- CsBr: bulk modulus (lab-measured) 15.8 GPa
- Ni (cubic, derived from single-crystal elastic constants, 220 K): bulk modulus (lab-measured) 184.9 GPa